Q: What piezoelectric coefficient e15 has been measured for CdSe (298 K)?
A: -0.14 C/m².